## WC (1s, relative to Fermi level, for C)
Measured results
core-level binding energy: 282.9 eV

## Au (4f line, metallic Au0, for Au)
Measured results
core-level binding energy: 84 eV

## Tb (5p, doublet not resolved, for Tb)
Measured results
core-level binding energy: 26 eV

## CuInS2 (film, 2p3/2, etched film, for Cu)
Measured results
core-level binding energy: 932.4 eV

## BaF2 (4d5/2, for Ba)
Measured results
core-level binding energy: 94.1 eV

## NaSnF3 (3d5/2, for Sn)
Measured results
core-level binding energy: 487.2 eV

## As (3p1/2, relative to valence band top, for As)
Measured results
core-level binding energy: 146.2 eV

## ZnO (film, 2p3/2, F-doped, 1.2 at.% F, for Zn)
Measured results
core-level binding energy: 1021.8 eV

## Te (4d, for Te)
Measured results
core-level binding energy: 40.6 eV

## Ru (3d3/2, for Ru)
Measured results
core-level binding energy: 284 eV

## PtO (Pt 4f7/2, for Pt)
Measured results
core-level binding energy: 72.5 eV

## LiNi0.65Co0.15Mn0.2O2 (R-3m, 2p3/2, Co3+, for Co)
Measured results
core-level binding energy: 780 eV

## WO3 (4f7/2, for W)
Measured results
core-level binding energy: 36.1 eV

## Zn0.9Co0.1O (film, Zn 2p3/2, nominal composition, sputtered at 120 W, C 1s at 285 eV, for Zn)
Measured results
core-level binding energy: 1021.9 eV

## CsPbIBr2 (film, α, 3d5/2, undoped, for Br)
Measured results
core-level binding energy: 68.5 eV

## Sn (3d5/2, for Sn)
Measured results
core-level binding energy: 484.9 eV

## Cu(NO3)2 (2p3/2, for Cu)
Measured results
core-level binding energy: 935.5 eV

## C (graphene, 1s, epitaxial graphene on SiC, before surface doping, for C)
Measured results
core-level binding energy: 284.4 eV

## Cs (4d3/2, for Cs)
Measured results
core-level binding energy: 79.8 eV

## KI (4p, for I)
Measured results
core-level binding energy: 123 eV

## W (4d5/2, for W)
Measured results
core-level binding energy: 243 eV

## LaFeO3 (powder, perovskite, 1s, lowest-energy component, C 1s at 284.8 eV, for O, 298 K)
Measured results
core-level binding energy: 529.3 eV

## V2O5 (3p, for V)
Measured results
core-level binding energy: 42 eV

## Zr(OH)4 (O 1s, for O)
Measured results
core-level binding energy: 531.1 eV

## La (5p3/2, for La)
Measured results
core-level binding energy: 17.2 eV

## U (4p3/2, for U)
Measured results
core-level binding energy: 1042 eV

## Bi2O3 (4d5/2, surface oxide on Cu3BiS3, before cleaning, for Bi)
Measured results
core-level binding energy: 442.52 eV

## Fe2O3 (film, Fe 2p, component in passive film, for Fe)
Measured results
core-level binding energy: 710.9 eV

## Ca (3s, for Ca)
Measured results
core-level binding energy: 44 eV

## Cu (2p3/2, for Cu, 300 K)
Measured results
core-level binding energy: 932.7 eV

## Nb (2p3/2, for Nb)
Measured results
core-level binding energy: 2370.5 eV

## Au (4f7/2, spectrometer calibration value, for Au)
Measured results
core-level binding energy: 83.95 eV